Measured properties

Q: What melting point has been measured for CsN3?
A: 599.15 K.

Q: What melting point has been measured for Cu2ZnGeSe4?
A: 1163 K.

Q: What melting point has been measured for Sn (β, white)?
A: 505 K.

Task: give the experimental result for TlFeSe2 (monoclinic, congruent).
Answer: melting point 903 K

Q: What melting point has been measured for CuInSe2?
A: 1260 K.

Q: What melting point has been measured for H2 (solid, normal hydrogen, triple point)?
A: 13.9 K.

Q: What melting point has been measured for Ag (freezing point, ITS-90 fixed point)?
A: 1234.9 K.

Task: give the experimental result for Cu (liquidus, electrolytic tough pitch copper).
Answer: melting point 1356 K